Measured properties

Researchers measured ZnO (P63mc, film, wurtzite, direct, doped 1 at.% Al, sputtered at 500 C, optical absorption) and found that its optical gap is 3.33 eV.
When TiO2 (I41/amd, powder, anatase, Fermi-Dirac fit of absorption edge, diffuse reflectance spectroscopy, 298 K) is measured, the optical gap is 3.32 eV.
Researchers measured ZnIn2S4 (powder, hexagonal, flower-like microspheres of thin nanosheets, UV-vis diffuse reflectance) and found that its optical gap is 2.53 eV.
When SiC (6H, excitation (exciton) gap, 4.2 K) is measured, the optical gap is 3.02 eV.
When Al2O3 (film, α, film converted from γ by laser heating to 1500 K, VUV transmission cutoff, 298 K) is measured, the optical gap is 8.8 eV.
When GaSb (near-intrinsic, 300 K) is measured, the optical gap is 0.7 eV.
When SnO2 (film, direct, Sb-doped, on fused quartz or borosilicate glass, approximate, Tauc plot) is measured, the optical gap is 3.75 eV.
When NaTaO3 (powder, UV-vis-NIR spectroscopy) is measured, the optical gap is 4.0 eV.
Researchers measured Cu2ZnGeS4 (I-4, powder, kesterite, direct-transition Tauc plot, synthesized with 5% sulfur excess, diffuse reflectance, 298 K) and found that its optical gap is 1.85 eV.
When In2S3 (film, β, direct, as-deposited by chemical bath, S/In 1.43, Tauc plot) is measured, the optical gap is 2.2 eV.
Researchers measured AgNbO3 (powder, diffuse reflectance) and found that its optical gap is 2.86 eV.
When CaTiO3 (powder, perovskite, hydrothermally synthesised) is measured, the optical gap is 3.55 eV.
Researchers measured ZnS (film, cubic, direct; Zn-rich film, substrate at 350 K, Tauc plot, 298 K) and found that its optical gap is 3.44 eV.
Researchers measured Se (amorphous, film, extrapolated gap, linear absorption law, optical absorption, 300 K) and found that its optical gap is 2.04 eV.
When V2O5 (powder, direct allowed transition) is measured, the optical gap is 2.31 eV.
When Al0.05Sn0.95O2 (P42/mnm, film, rutile, direct allowed, nominal 5% Al, sol-gel film, Tauc plot) is measured, the optical gap is 3.31 eV.